Laboratory data

composition	defect level below the conduction band (experimental) [eV]
Si (donor, moderate doping, for P)	0.044
Si (proton-irradiated n-type, for vacancy-oxygen complex)	0.18
Ge (donor, ground state, for P)	0.0128
Si (double acceptor, --/- transition, carbon-implanted n-type, for divacancy)	0.23
GaP (double donor, +/++ level, PP4 centre seen in ESR, possibly paired with another defect, for P antisite)	1.1
Si (double donor, singly ionized centre (+/2+), isolated substitutional site, for Se)	0.593
Si (acceptor, stable pair, for FeB pair)	0.26
Si (for Ti)	0.08
GaAs (donor, O-doped GaAs, for O)	0.12
Si (acceptor, irradiated bulk Si, for C interstitial-C substitutional pair)	0.11
CaF2 (divalent rare-earth ion, photoionization threshold, for Ce, 300 K)	1.6
SiC (P63mc, 4H, acceptor, cubic site, for Cr)	0.18
GaP (donor, for Se)	0.102
Ge (second acceptor level (2-/-) of E centre, enthalpy of ionisation, corrected for capture barrier, for P-vacancy pair)	0.225
CdTe (donor, Te_Cd+, Te on Cd site, for Te antisite)	0.56
GaN (film, n-type, dislocation-related, for threading dislocation)	0.6
SiC (P63mc, 6H, donor, for V)	1.47
Al0.6Ga0.4N (donor, for Si)	0.09
Si (second level of iron-boron pair, for FeB pair)	0.29
KCl (2+ ground state, optical photoionization threshold, approximate, for Eu, 298 K)	5
Ge (donor, for P, 50 to 200 K)	0.012
Si (donor, formed at 400 C, for oxygen donor)	0.15
Si (n-type, proton-irradiated, for vacancy-oxygen pair)	0.18
Ge (double acceptor, n-type, electron-irradiated, for Frenkel pair)	0.14
Si (for Rh)	0.353
Si (acceptor, for FeB pair)	0.26
Si (acceptor, n-type, for Au)	0.54
GaAs0.7P0.3 (donor, for S)	0.04
Si (double acceptor, upper level (singly to doubly charged), for Zn)	0.55
Si (interstitial, shallower electron trap E1, for V)	0.2
Ge (approximate, n-type, electron-irradiated, for Frenkel pair)	0.14
GaAs (film, apparent thermal activation energy, for EL2 defect)	0.8